How wide is the bandgap in SrCdSiS₄? It's about 3.61 eV.

For MgPtSi, the bandgap is zero.

Ca₂Al₃Si₄ has a bandgap of 0 eV. It is a metal.

The bandgap in MgSiP₂ amounts to 2.03 eV.